Values from experiment

As measured, GaEr3S6 (orthorhombic) is found to have a unit cell of a = 10.36 Å, b = 13.17 Å, c = 6.4 Å.
As measured, B3N3H6 (tetragonal, 115 K) is found to have a unit cell of a = 5.43 Å, c = 16.28 Å.
RbYSiS4 (orthorhombic) was studied experimentally, and its unit cell equals a = 6.34 Å, b = 6.6 Å, c = 16.89 Å.
As measured, Zr0.954Y0.046O1.977 (film, tetragonal t, in multiphase coating annealed 100 h at 1300 C, 4.2 wt% yttria) is found to have a unit cell of a = 3.6 Å, c = 5.17 Å.
As measured, RuBr3 is found to have a unit cell of a = 11.26 Å, b = 5.87 Å, c = 6.5 Å.
BeO (hexagonal) was studied experimentally, and its unit cell equals a = 2.7 Å, c = 4.38 Å.
As measured, RhMn (Pm-3m, β (CsCl type), quenched from 900/550 °C) is found to have a unit cell of a = 3.05 Å.
As measured, Ni2P (P-62m, Fe2P type) is found to have a unit cell of c = 3.39 Å.
As measured, (Gd0.667Ce0.333)4(La0.334Ba0.333Sr0.333)4Cu6O18.8 (ceramic, 446 phase, tetragonal) is found to have a unit cell of a = 3.84 Å, c = 28.38 Å.
(NH4)3H(SO4)2 (letovicite, triclinic) was studied experimentally, and its unit cell equals a = 5.87 Å, b = 10.17 Å, c = 8.27 Å.
As measured, Cs2NaPrBr6 (Fm-3m, cubic elpasolite (K2NaAlF6 type)) is found to have a unit cell of a = 11.47 Å.
Li3ZnGe (δ, hexagonal) was studied experimentally, and its unit cell equals a = 4.37 Å, c = 8.17 Å.